Laboratory data

| formula | bond length [Å], experimental |
|---|---|
| La2O3 (for La-O) | 2.46 |
| Eu4B4O11F2 (C2/c, mean in BO3 groups, for B-O, 293 K) | 1.379 |
| Ba0.9K0.1BiO3 (Imma, powder, orthorhombic perovskite, Ibmm, shorter of two Bi-O distances, for Bi-O, 300 K) | 2.17 |
| Po (cubic, for Po-Po, 298 K) | 3.366 |